{"formula": "Mg2SiO4 (polycrystal, wadsleyite (β), adiabatic, anhydrous, finite strain fit, 300 K)", "source": "lab-measured", "pressure derivative of the bulk modulus": 4.81}
{"formula": "Al2O3 (polycrystal, isothermal derivative of adiabatic modulus, 298 K)", "source": "lab-measured", "pressure derivative of the bulk modulus": 4.41}
{"formula": "Ag", "source": "lab-measured", "pressure derivative of the bulk modulus": 6.15}
{"formula": "NaAlSiO4 (Pnma, calcium ferrite type)", "source": "lab-measured", "pressure derivative of the bulk modulus": 4.1}